Experiments find that Sr3InP3 (orthorhombic, X-ray density) has a density of 4.06 g/cm³.
Experiments find that UPt3 (hexagonal) has a density of 19.4 g/cm³.
Experiment gives Mg2GeO4 (olivine, 298 K) a density of 4.029 g/cm³.
Experiment gives Cs2PdCl4 (P4/mmm, tetragonal) a density of 3.39 g/cm³.
Experiment gives Ni2SiO4 (spinel, 298 K) a density of 5.351 g/cm³.
Experiments find that Fe2SiO4 (olivine) has a density of 4.393 g/cm³.
Experiment gives S (amorphous) a density of 2.046 g/cm³.
Experiments find that PbCO3 (cerussite, given as specific gravity) has a density of 6.56 g/cm³.
Experiments find that Ti3SiC2 (312 MAX phase, theoretical density from lattice parameters) has a density of 4.52 g/cm³.
Experiment gives Ti(HPO4)2 (α) a density of 2.44 g/cm³.
Experiment gives Mg5Si2O8(OH)2 (chondrodite, X-ray density) a density of 3.06 g/cm³.
Experiment gives PbO (yellow) a density of 9.66 g/cm³.
Experiments find that U2N3 (cubic) has a density of 11.302 g/cm³.
Experiments find that PdSi (Pnma, MnP type) has a density of 7.76 g/cm³.
Experiment gives Mn2SiS4 (orthorhombic) a density of 3.17 g/cm³.
Experiment gives TiC (face centered cubic) a density of 4.92 g/cm³.